Laboratory data

In the laboratory, Er (P63/mmc, A3 (hcp)) shows a work function of 3.12 eV. In the laboratory, Nb ((112) face) shows a work function of 4.63 eV. According to lab measurements, Si (amorphous, film, approximate value, before cesium coverage) has a work function of 4.2 eV. In the laboratory, Ho (polycrystal) shows a work function of 3.22 eV.